Laboratory data

In the laboratory, BaFe2O4 (P63/mmc, hexagonal, 298 K) shows a unit cell of a = 5.51 Å, c = 8.44 Å. According to lab measurements, MgY2S4 (α, Yb3S4 type, low-temperature modification) has a unit cell of a = 12.66 Å, b = 12.72 Å, c = 3.76 Å. According to lab measurements, LiHg3 (P63/mmc, Ni3Sn type) has a unit cell of a = 6.25 Å. In the laboratory, NaAlSi2O6 (polycrystal, jadeite, recovered from high pressure, in multiphase aggregate) shows a unit cell of c = 5.226 Å. According to lab measurements, Mn2TiO4 (Fd-3m, cubic spinel, quenched from 1100-1200 C) has a unit cell of a = 8.68 Å. According to lab measurements, Ni3Sn (P63/mmc, Mg3Cd type, LT, annealed at 700 °C, in Ni-P-Sn multiphase sample) has a unit cell of a = 5.298 Å. According to lab measurements, KUF6 has a unit cell of a = 7.96 Å, b = 11.46 Å, c = 5.61 Å. In the laboratory, CdO (cubic) shows a unit cell of a = 4.694 Å. According to lab measurements, Lu0.95V0.05B2 (P6/mmm, 298 K) has a unit cell of a = 3.238 Å, c = 3.689 Å. In the laboratory, AgGa0.2In0.8Se2 (I-42d, chalcopyrite) shows a unit cell of a = 6.076 Å, c = 11.533 Å. In the laboratory, NaFe4Sb12 (Im-3, filled skutterudite) shows a unit cell of a = 9.177 Å. In the laboratory, CrTiF5 (monoclinic, 298 K) shows a unit cell of a = 7.98 Å, b = 7.65 Å, c = 7.7 Å. According to lab measurements, YCaAl3O7 (P-421m, powder, gehlenite type) has a unit cell of a = 7.69 Å, c = 5.04 Å. According to lab measurements, Ti0.85VFe0.15 has a unit cell of a = 3.08 Å. According to lab measurements, Y0.9Ca0.1Ba2Cu3O6.96 (polycrystal) has a unit cell of a = 3.828 Å, b = 3.876 Å, c = 11.683 Å. In the laboratory, ZnPS3 (monoclinic) shows a unit cell of c = 6.721 Å. According to lab measurements, Na2UF8 (I4/mmm) has a unit cell of a = 5.27 Å, c = 11.2 Å. In the laboratory, CsOH (Fm-3m, powder, cubic NaCl-type, 503 K) shows a unit cell of a = 6.427 Å. According to lab measurements, GaAs (arsenic-rich, undoped, not facet-grown, 298 K) has a unit cell of a = 5.654 Å. According to lab measurements, NaSbO3 (R-3, E2_2 (ilmenite type)) has a unit cell of a = 5.33 Å, c = 15.98 Å. According to lab measurements, TaCl4F (tetragonal) has a unit cell of a = 12.71 Å, c = 7.84 Å. According to lab measurements, NH4MgF3 (Pm-3m, cubic perovskite) has a unit cell of a = 4.06 Å. According to lab measurements, KRh4Sb10Ge2 (Im-3, filled skutterudite) has a unit cell of a = 9.217 Å. In the laboratory, Ba(Ba0.5U0.5)O3 ((NH4)3FeF6 type) shows a unit cell of a = 8.89 Å. In the laboratory, Mn0.304Pd0.696 (long-period antiphase-domain superstructure) shows a unit cell of a = 3.93 Å, c = 15.05 Å. According to lab measurements, UGa2 (P6/mmm, AlB2 type, 298 K) has a unit cell of a = 4.212 Å, c = 4.024 Å. In the laboratory, TlSr1.3Nd0.7CaCu2O7 shows a unit cell of a = 3.828 Å, c = 11.987 Å. In the laboratory, Ag7Yb2 (Ag7Ca2 type, hexagonal) shows a unit cell of a = 5.498 Å, c = 14.059 Å. In the laboratory, Cs2UO4 (ceramic, hot-pressed sample, 298 K) shows a unit cell of a = 4.4 Å, c = 14.831 Å. According to lab measurements, TiC (Fm-3m, NaCl type) has a unit cell of a = 4.332 Å. According to lab measurements, TmBa2Cu3O7 (orthorhombic) has a unit cell of c = 11.618 Å. In the laboratory, MoZn6 (fcc) shows a unit cell of a = 7.72 Å.